Laboratory data

As measured, BaS (at X, 2 K) is found to have a smallest direct gap of 3.94 eV.

AlAs (at zone centre, estimated for 0 K, 0 K) was studied experimentally, and its smallest direct gap equals 3.05 eV.

As measured, CdIn2S4 (absorption, 300 K) is found to have a smallest direct gap of 2.62 eV.

As measured, AlAs (E0 transition at zone centre, optical spectroscopy) is found to have a smallest direct gap of 3.13 eV.

As measured, AlAs (F-43m, zincblende, 300 K) is found to have a smallest direct gap of 3.02 eV.

As measured, Ag3AsS3 (R3c, proustite, E perpendicular to c, in the basal plane, 300 K) is found to have a smallest direct gap of 2.12 eV.

As measured, Si (300 K) is found to have a smallest direct gap of 3.4 eV.

As measured, FeSi2 (film, β, direct, extrapolated to 0 K, optical absorption, 0 K) is found to have a smallest direct gap of 0.9 eV.

As measured, GaP (Gamma valley) is found to have a smallest direct gap of 2.9 eV.

AlAs (F-43m, zincblende, low temperature) was studied experimentally, and its smallest direct gap equals 3.1 eV.

SnO was studied experimentally, and its smallest direct gap equals 2.27 eV.

As measured, In2Se3 (direct) is found to have a smallest direct gap of 1.42 eV.

Si (onset of direct transitions in absorption) was studied experimentally, and its smallest direct gap equals 3.4 eV.

GaP (4 K) was studied experimentally, and its smallest direct gap equals 2.77 eV.

AlP (300 K) was studied experimentally, and its smallest direct gap equals 3.56 eV.

ZnSiP2 (I-42d, chalcopyrite, at Gamma, 298 K) was studied experimentally, and its smallest direct gap equals 2.96 eV.